Laboratory data

| composition | Debye temperature [K], lab-measured |
|---|---|
| WSi2 (Bloch-Grüneisen fit, current along given direction, along [110], resistivity) | 568 |
| Si (Fd-3m, diamond structure, approximate value) | 640 |
| CdTe (F-43m, sphalerite, 80 K) | 200 |
| Zr65Cu35 (amorphous, calorimetric) | 220 |
| Mg2Si0.5Sn0.5 (polycrystal, Sb-doped; from T3 term counting one oscillator per formula unit, calorimetric) | 262 |
| Ag (fit to heat capacity over a wide temperature range, pre-1926 data, calorimetric) | 215 |
| MoSi2 (Bloch-Grüneisen fit, current along given direction, along [001], resistivity) | 600 |
| Be (fitted where Cm = half of 3R, calorimetric) | 1000 |
| Pt (derived from measured sound speeds, elastic) | 226 |
| W (Bloch-Grüneisen characteristic temperature from resistivity fit, resistivity) | 333 |
| Ru (0 K) | 600 |
| Zn (low-temperature limit T to 0, from elastic data, elastic) | 327 |
| AlSb (F-43m, sphalerite, from Cv at this temperature, calorimetric, 150 K) | 396 |
| SrF2 (Fm-3m, CaF2 type, diffraction, 298 K) | 348 |
| Nd | 147 |
| BN (F-43m, zinc blende, low-temperature limit, from phonon density of states) | 2000 |
| Sn (β (white), bct, 298 K) | 170 |
| SnTe (effective value for the Sn atom, from temperature dependence of 119Sn resonance, for Sn) | 132 |
| NH4Br (solid, counted per ion, not per atom, elastic) | 193 |
| LiF (for T near half the Debye temperature, calorimetric) | 680 |
| Hg (solid, mean value fitted over temperature range, calorimetric, 31 to 232 K) | 97 |
| InAs (F-43m, zincblende, elastic, 0 K) | 251 |
| Zr (P63/mmc, hcp) | 289 |
| BeO (polycrystal, bromellite, elastic, 298 K) | 1270 |
| CdTe (F-43m, zincblende, low-temperature limit, calorimetric) | 160 |
| Ge (Fd-3m, diamond, calorimetric, 0 K) | 374 |
| Hg (solid) | 79 |
| GaSb (cubic, 300 K) | 269 |
| Pd (bulk value) | 273 |
| LaNi5 (calorimetric) | 341 |
| CsI | 102 |
| Fe2SiO4 (α (olivine), mean from high-temperature heat capacity, 350-700 K, calorimetric, 350 to 700 K) | 691 |